Reported measurements

[experimental] Mg (373 K): thermal conductivity = 168 W/(m K)
[experimental] PbS (natural, n(300 K) = 1.48e17 cm-3, 150 K): thermal conductivity = 3.9 W/(m K)
[experimental] Sn (in the basal plane, 200 K): thermal conductivity = 82 W/(m K)
[experimental] Sn (along c, 298 K): thermal conductivity = 52 W/(m K)
[experimental] Bi2Se3 (R-3m, tetradymite type, 298 K): thermal conductivity = 2.7 W/(m K)
[experimental] AlN (reinforcement particles): thermal conductivity = 150 W/(m K)
[experimental] Zn: thermal conductivity = 102 W/(m K)
[experimental] MgAl2O4 (ceramic, 99.8% pure, 293 K): thermal conductivity = 14 W/(m K)
[experimental] UO2 (811 K): thermal conductivity = 4.2 W/(m K)
[experimental] Cr2AlC (211 MAX phase, lattice part, 298 K): thermal conductivity = 7.6 W/(m K)
[experimental] SiC (ceramic, α (6H with 4H and 15R), pressureless sintered with B and C additives, not fully dense, 873 K): thermal conductivity = 34 W/(m K)
[experimental] ThO2 (ceramic, sintered, 3-7% porosity, 373 K): thermal conductivity = 9.2 W/(m K)
[experimental] SiC: thermal conductivity = 410 W/(m K)
[experimental] Ga2O3 (β, along [-201]): thermal conductivity = 15 W/(m K)
[experimental] Ni (technical purity, 99.4%, 673 K): thermal conductivity = 52 W/(m K)
[experimental] Tl3AsSe3 (hexagonal, 300 K): thermal conductivity = 0.35 W/(m K)
[experimental] H2O (ice): thermal conductivity = 2.2 W/(m K)
[experimental] Cu (typical value, moderate temperatures): thermal conductivity = 395 W/(m K)
[experimental] La2Zr2O7 (ceramic, average over the temperature range, 473 to 1773 K): thermal conductivity = 1.8 W/(m K)
[experimental] Pt (373 K): thermal conductivity = 73 W/(m K)
[experimental] Ag (fcc, 293 K): thermal conductivity = 428 W/(m K)
[experimental] Nb2Be17 (1755 K): thermal conductivity = 34 W/(m K)
[experimental] Be (polycrystal, 373 K): thermal conductivity = 151 W/(m K)
[experimental] Zr0.5Hf0.5Ni0.5Pd0.5Sn0.99Sb0.01 (polycrystal, half-Heusler, total, spark plasma sintered, 298 K): thermal conductivity = 3.1 W/(m K)
[experimental] ZrO2 (typical value): thermal conductivity = 2 W/(m K)
[experimental] Ge (800 K): thermal conductivity = 20 W/(m K)
[experimental] C (monolayer, graphene, exfoliated, supported on SiO2/Si, approximate, in the basal plane, 298 K): thermal conductivity = 600 W/(m K)
[experimental] Si0.7Ge0.3 (film, heavily doped polycrystalline film, 1-3e20 cm-3): thermal conductivity = 4.5 W/(m K)
[experimental] Tl (293 K): thermal conductivity = 49 W/(m K)
[experimental] TiC (film, 293 K): thermal conductivity = 33 W/(m K)
[experimental] W (1273 K): thermal conductivity = 113 W/(m K)
[experimental] B12As2 (film, icosahedral, rhombohedral, CVD film on 6H-SiC grown at 1450 C, 298 K): thermal conductivity = 27 W/(m K)